Task: give the experimental result for FeAs2 (Pnnm, at 580 nm, loellingite, R1, polarised, natural mineral).
Answer: reflectance 54.2 %

Q: What reflectance has been measured for Pb5Sb4S11 (P21/c, at 700 nm, boulangerite, R2, polarised)?
A: 37.1 %.

Task: give the experimental result for AgCN (at 33000 nm, residual-ray band).
Answer: reflectance 7 %

Task: give the experimental result for SrTiO3 (at 10000 nm, polished surface).
Answer: reflectance 3 %

Task: give the experimental result for KCl (at 94000 nm, sylvite, residual-ray band).
Answer: reflectance 24.4 %

Q: What reflectance has been measured for CuFeS2 (at 540 nm, chalcopyrite, maximum)?
A: 36 %.

Q: What reflectance has been measured for Ni (at 3000 nm, fcc)?
A: 87 %.

Task: give the experimental result for UO2 (at 1000 nm, uraninite, natural mineral, mean value, in air).
Answer: reflectance 14.4 %